{"formula": "Li0.5V2.5O4 (spinel, slowly cooled)", "source": "lab-measured", "unit cell": "a = 8.23 Å"}
{"formula": "TmGaCoO4 (R-3m, (1,1)-type)", "source": "lab-measured", "unit cell": "a = 3.44 Å, c = 25.09 Å"}
{"formula": "Na2Ca3Al2F14 (I213, powder, verneite)", "source": "lab-measured", "unit cell": "a = 10.26 Å"}
{"formula": "Fe (Im-3m, δ (bcc), high-temperature phase, stable above 1400 C)", "source": "lab-measured", "unit cell": "a = 2.94 Å"}
{"formula": "HfSi2 (orthorhombic)", "source": "lab-measured", "unit cell": "a = 3.68 Å, b = 14.55 Å, c = 3.65 Å"}
{"formula": "Gd3TaO7 (pyrochlore-type cell, probably defect fluorite structure)", "source": "lab-measured", "unit cell": "a = 10.64 Å"}
{"formula": "CaAl2Si2O8(H2O)4 (gismondite, monoclinic)", "source": "lab-measured", "unit cell": "a = 10.02 Å, b = 10.62 Å, c = 9.84 Å"}
{"formula": "NaAlSi3O8 (low albite, triclinic)", "source": "lab-measured", "unit cell": "a = 8.14 Å, b = 12.79 Å, c = 7.16 Å"}
{"formula": "BaTiSi3O9 (P-6c2, benitoite)", "source": "lab-measured", "unit cell": "a = 6.64 Å, c = 9.76 Å"}
{"formula": "Y2.60Ca0.40Fe4.60Si0.40O12 (Ia-3d, garnet)", "source": "lab-measured", "unit cell": "a = 12.34 Å"}
{"formula": "Na4Nb8P6O35", "source": "lab-measured", "unit cell": "a = 8.5 Å, b = 15.34 Å, c = 10.59 Å"}
{"formula": "Ho3Ga5O12 (Ia-3d, garnet)", "source": "lab-measured", "unit cell": "a = 12.29 Å"}
{"formula": "VO2 (P4/ncc, VO2 (A_L))", "source": "lab-measured", "unit cell": "c = 7.67 Å"}
{"formula": "Th(HAsO4)2(H2O)8 (hexagonal)", "source": "lab-measured", "unit cell": "a = 11.73 Å, c = 20.71 Å"}
{"formula": "Pb9Sb10S23ClO0.5 (pillaite)", "source": "lab-measured", "unit cell": "b = 4.15 Å"}
{"formula": "GdB6O9(OH)3 (R3c)", "source": "lab-measured", "unit cell": "a = 8.41 Å, c = 20.74 Å"}